Experimental results

Experiments find that ZnO (P63mc, wurtzite, adiabatic, Hill average, 293 K) has a bulk modulus of 143.58 GPa.
Experiment gives KAlSi3O8 (hollandite-I (liebermannite), K' = 4, 298 K) a bulk modulus of 180 GPa.
Experiments find that Al2O3 has a bulk modulus of 246 GPa.
Experiment gives Cu a bulk modulus of 134.3 GPa.
Experiments find that Tb (α, 298 K) has a bulk modulus of 38.7 GPa.
Experiments find that NaI (Fm-3m, rock salt, isothermal, converted from adiabatic, 300 K) has a bulk modulus of 15.01 GPa.
Experiments find that PbTe (6-coordinate) has a bulk modulus of 38.9 GPa.
Experiment gives Mg2SiO4 (β (β-spinel), adiabatic) a bulk modulus of 174 GPa.
Experiments find that Sr (Fm-3m, fcc, adiabatic, 293 K) has a bulk modulus of 11.8 GPa.
Experiments find that Ti (P63/mmc, α) has a bulk modulus of 117 GPa.
Experiment gives Al (isothermal, 148 K) a bulk modulus of 77.733 GPa.
Experiment gives CaO (Pm-3m, B2, high-pressure phase, extrapolated to zero pressure, 298 K) a bulk modulus of 130 GPa.
Experiment gives Mg (polycrystal, 293 K) a bulk modulus of 36 GPa.
Experiments find that Fe3S (I-4, tetragonal, Cr3P type, isothermal, K' fixed at 4, 300 K) has a bulk modulus of 150 GPa.
Experiment gives ZrFe2 (Fd-3m, polycrystal, C15 Laves, corrected for porosity) a bulk modulus of 148.2 GPa.
Experiments find that Al2O3 (R-3c, corundum, isothermal, K' fixed at 4, 298 K) has a bulk modulus of 257 GPa.
Experiments find that TlCdF3 (adiabatic) has a bulk modulus of 60.9 GPa.
Experiments find that C60 (Fm-3m, fcc, 298 K) has a bulk modulus of 8.4 GPa.
Experiment gives Te0.14Se0.86 (amorphous) a bulk modulus of 9.97 GPa.
Experiments find that MnSnO3 (powder, perovskite, high-pressure phase, extrapolated to zero pressure) has a bulk modulus of 196 GPa.
Experiment gives Cr (isothermal, pressure derivative fixed from ultrasonics) a bulk modulus of 193 GPa.
Experiment gives Ni (polycrystal, hard, 293 K) a bulk modulus of 188 GPa.
Experiments find that Mg2SiO4 (α (olivine), adiabatic) has a bulk modulus of 129 GPa.
Experiments find that PbF2 (cubic, 300 K) has a bulk modulus of 61.1 GPa.